Experimental results

When Al2O3 (2000 K) is measured, the linear thermal expansion coefficient is 11 10⁻⁶/K.
Researchers measured Hg (solid, 100 K) and found that its linear thermal expansion coefficient is 37 10⁻⁶/K.
Researchers measured Hf (mean coefficient up to this temperature, 1250 K) and found that its linear thermal expansion coefficient is 5.9 10⁻⁶/K.
When Ni (673 K) is measured, the linear thermal expansion coefficient is 16 10⁻⁶/K.
Researchers measured CuGe2P3 (300 K) and found that its linear thermal expansion coefficient is 8.2 10⁻⁶/K.
Researchers measured NaI (223 K) and found that its linear thermal expansion coefficient is 42 10⁻⁶/K.
When BeO (ceramic, 99.5% BeO, 673 to 1073 K) is measured, the linear thermal expansion coefficient is 10 10⁻⁶/K.
Researchers measured Nb (293 to 473 K) and found that its linear thermal expansion coefficient is 7.2 10⁻⁶/K.